| composition | formation enthalpy [kcal/mol], experimental |
|---|---|
| Cu2Al (298 K) | -16 |
| BaSeO4 (298 K) | -280 |
| NaH2PO3 (298 K) | -288 |
| Ni2SiO4 (298 K) | -334 |